Values from experiment

Experiment gives SiC (P63mc, (0001) face, 6H, n-type, annealed at 300 C, with Cu) a Schottky barrier for electrons of 1.4 eV.
Experiment gives Si (n-type, with PtSi) a Schottky barrier for electrons of 0.86 eV.
Experiment gives GaAs ((100) face, n-type, clean surface, with Al) a Schottky barrier for electrons of 0.84 eV.
Experiment gives SiC (P63mc, (000-1) face, 6H, n-type, C face, with Ti, 300 K) a Schottky barrier for electrons of 1 eV.
Experiment gives SiC (P63mc, (000-1) face, 4H, n-type, with Ni) a Schottky barrier for electrons of 1.9 eV.
Experiment gives SiC (P63mc, film, (0001) face, 4H, n-type, as deposited, with Ti) a Schottky barrier for electrons of 1.1 eV.
Experiment gives Hg0.3Cd0.7Te (film, (111) face, n-type, chemically etched surface, with Pd) a Schottky barrier for electrons of 0.69 eV.
Experiments find that InP ((100) face, in situ cleaned, n-type, with Al) has a Schottky barrier for electrons of 0.35 eV.
Experiment gives SiC (P63mc, (000-1) face, 4H, C face, zero-field barrier, with Au) a Schottky barrier for electrons of 1.9 eV.
Experiments find that Si ((111) face, (7x7) interface, laterally homogeneous, with Pb) has a Schottky barrier for electrons of 0.67 eV.
Experiment gives SiC (P63mc, 4H, n-type, before anneal, with Ti0.58W0.42) a Schottky barrier for electrons of 1.2 eV.
Experiment gives SnO2 (with Cu, 298 K) a Schottky barrier for electrons of 0.47 eV.
Experiment gives Si (n-type Si, with NiSi) a Schottky barrier for electrons of 0.6 eV.
Experiment gives InP (n-type, with Ag, 300 K) a Schottky barrier for electrons of 0.54 eV.
Experiment gives SiO2 (amorphous, film, metal Fermi level to SiO2 conduction band edge, MOS structure, with Mg) a Schottky barrier for electrons of 2.5 eV.
Experiment gives ZnO ((10-10) face, n-type, with Pt) a Schottky barrier for electrons of 0.75 eV.